Reported measurements

Al5SiO9.5 (mullite, 298 K) was studied experimentally, and its elastic constant C12 equals 105.1 GPa.
Ni (fcc) was studied experimentally, and its elastic constant C12 equals 150 GPa.
MnO (400 K) was studied experimentally, and its elastic constant C12 equals 111.8 GPa.
LiNbO3 (trigonal, 3m) was studied experimentally, and its elastic constant C12 equals 53 GPa.
As measured, CdTe (F-43m, zinc blende) is found to have an elastic constant C12 of 36.5 GPa.
As measured, Tl (P63/mmc, hcp, 300 K) is found to have an elastic constant C12 of 35.4 GPa.
As measured, Pd (cubic, adiabatic, 298 K) is found to have an elastic constant C12 of 176 GPa.
CdTe (cubic, 298 K) was studied experimentally, and its elastic constant C12 equals 36.81 GPa.
As measured, SiO2 (amorphous) is found to have an elastic constant C12 of 15 GPa.
As measured, Mg2SiO4 (forsterite, 298 K) is found to have an elastic constant C12 of 63.9 GPa.
ZnS (cubic, 193 K) was studied experimentally, and its elastic constant C12 equals 65.1 GPa.
Ge (cubic, adiabatic, 298 K) was studied experimentally, and its elastic constant C12 equals 48 GPa.
As measured, Nb (Im-3m, bcc, adiabatic, 300 K) is found to have an elastic constant C12 of 134 GPa.
LiBr (298 K) was studied experimentally, and its elastic constant C12 equals 18.8 GPa.
HgSe (cubic) was studied experimentally, and its elastic constant C12 equals 44 GPa.
ZnO (hexagonal, constant electric field) was studied experimentally, and its elastic constant C12 equals 121.1 GPa.
Bi12SiO20 was studied experimentally, and its elastic constant C12 equals 30.2 GPa.
As measured, TiC (298 K) is found to have an elastic constant C12 of 106 GPa.
SnTe (Fm-3m, NaCl structure, 298 K) was studied experimentally, and its elastic constant C12 equals 2.1 GPa.
As measured, AgBr is found to have an elastic constant C12 of 32.8 GPa.
As measured, SiO2 (coesite, 298 K) is found to have an elastic constant C12 of 82 GPa.
As measured, CsCl (cubic, 298 K) is found to have an elastic constant C12 of 9 GPa.
Mg0.84Fe0.16SiO3 (orthorhombic) was studied experimentally, and its elastic constant C12 equals 70 GPa.
BaO (293 K) was studied experimentally, and its elastic constant C12 equals 48.1 GPa.